Task: give the experimental result for Mg (P63/mmc, hcp, 673 K).
Answer: linear thermal expansion coefficient 32.5 10⁻⁶/K

Task: give the experimental result for Al (80 K).
Answer: linear thermal expansion coefficient 9.105 10⁻⁶/K

Q: What linear thermal expansion coefficient has been measured for SrWO4 (I41/a, powder, scheelite, in the basal plane, 623 K)?
A: 12.27 10⁻⁶/K.

Task: give the experimental result for W (heavily rounded value).
Answer: linear thermal expansion coefficient 5 10⁻⁶/K